compound	refractive index (measured)
LiNbO3 (at 589.3 nm, 5 mol% MgO-doped, congruent melt, Li/Nb = 0.946, along c)	2.2027
ZrSiO4 (I41/amd, at 589 nm, zircon, high (normal) zircon, in the basal plane)	1.93
(ZrO2)0.9082(Yb2O3)0.0918	2.03
Co (at 488 nm, along c)	1.85
NH4MgPO4(H2O)6 (at 589 nm, struvite, single value)	1.496
AlP (at 506 nm, at the band gap energy)	3.027
NaLiMn8Si10O28(OH)2 (at 589 nm, nambulite, greatest principal value)	1.73
Cu3(CO3)2(OH)2 (at 589 nm)	1.731
InSb (298 K)	3.96
InP (at 399.9 nm, 300 K)	4.377
CeO2 (film, evaporated optical coating)	2.3
Mg6Al2CO3(OH)16(H2O)4 (at 589 nm, manasseite)	1.524